Researchers measured GaAs0.58P0.42 (film, undoped n-type epitaxial layer, 5e15 to 1e16 electrons per cm3, Hall, 298 K) and found that its electron mobility is 1400 cm²/(V s).

Researchers measured GaAs (approximate best value, Bridgman-grown with added oxygen, carriers 2-4e15 cm-3, Hall, 298 K) and found that its electron mobility is 8000 cm²/(V s).

Researchers measured In0.82Mn0.18As (film, 1e+16 carriers per cm³, n-type, MBE-grown epitaxial film, Hall, 77 K) and found that its electron mobility is 540 cm²/(V s).

When Si (Fd-3m, diamond, lattice (intrinsic) mobility, 300 K) is measured, the electron mobility is 1350 cm²/(V s).

Researchers measured ZnO (largest measured, nearly pure, 300 K) and found that its electron mobility is 180 cm²/(V s).

Researchers measured AgBr (77 K) and found that its electron mobility is 240 cm²/(V s).

When BN (F-43m, 1e+17 carriers per cm³, zincblende, approximate, doping about 1e17 cm-3, 300 K) is measured, the electron mobility is 70 cm²/(V s).

When InP (zincblende, 300 K) is measured, the electron mobility is 4600 cm²/(V s).

Researchers measured InP (F-43m, zincblende, intrinsic or unintentionally doped, 300 K) and found that its electron mobility is 5400 cm²/(V s).

Researchers measured In2O3 (film, 3.4e+19 carriers per cm³, doped with 0.3 at.% Eu, as deposited polycrystalline film, Hall, 298 K) and found that its electron mobility is 6.07 cm²/(V s).

When ZnO (2e+17 carriers per cm³, n-type, vapor-grown, before annealing) is measured, the electron mobility is 168 cm²/(V s).

When InAs (F-43m, sphalerite) is measured, the electron mobility is 22600 cm²/(V s).

Researchers measured GaAs (relatively pure material, 300 K) and found that its electron mobility is 8500 cm²/(V s).

Researchers measured MgIn2O4 (Fd-3m, film, 2.1e+21 carriers per cm³, spinel, degenerate n-type, oxygen deficient, epitaxial grains on MgO (100), Hall) and found that its electron mobility is 14 cm²/(V s).

When C (P63/mmc, graphite, along a, 300 K) is measured, the electron mobility is 20000 cm²/(V s).

When CdSe (impurity concentration 1e16 cm-3, 300 K) is measured, the electron mobility is 580 cm²/(V s).

When ZnO (film, heavily Ga,In-codoped (3 wt% Ga2O3, 0.25 wt% In2O3 source), 301.2 nm thick, on glass, Hall, 298 K) is measured, the electron mobility is 27.2 cm²/(V s).

Researchers measured GaAs (F-43m, zincblende, guide value, 300 K) and found that its electron mobility is 8500 cm²/(V s).

When GaAs (2e+18 carriers per cm³, at p-type doping level of 2e18 cm-3) is measured, the electron mobility is 2200 cm²/(V s).

When SiC (P63mc, film, 1e+16 carriers per cm³, 4H, n-type epitaxial layer, in the basal plane, Hall, 300 K) is measured, the electron mobility is 790 cm²/(V s).

Researchers measured In2Te3 (ZnS type) and found that its electron mobility is 70 cm²/(V s).

Researchers measured Ge (1e+14 carriers per cm³, n-type, high purity, 77 K) and found that its electron mobility is 28000 cm²/(V s).

When Al0.3Ga0.7As (film, MBE, Si-doped 1e18 cm-3, approximate, Hall, 298 K) is measured, the electron mobility is 250 cm²/(V s).

Researchers measured GaP0.25As0.75 (1.5e+17 carriers per cm³, epitaxial, n-type, Se, Te or Sn doped, 300 K) and found that its electron mobility is 2500 cm²/(V s).